Values from experiment

| composition | refractive index, measured |
|---|---|
| BaCl2 (monoclinic, single value) | 1.7 |
| SiN (film, at 1550 nm, LPCVD film, nominal composition) | 2.2 |